Measured properties

Task: give the experimental result for NH4Cr(SO4)2(H2O)12 (alum).
Answer: unit cell a = 12.276 Å